UCoGa5 is metallic, so its band gap is 0 eV.

YCoC is metallic, so its band gap is 0 eV.